PdSn has no gap: it is a metal.

With a gap of approximately 2.29 eV, Na2Ga2SnS6 is a semiconductor.